Researchers measured MgAl2O4 (ceramic, spinel, density 3.510 g/cm3, 298 K) and found that its Young's modulus is 263.6 GPa. When ZnSe (polycrystal, chemical vapor deposited, 293 K) is measured, the Young's modulus is 70 GPa.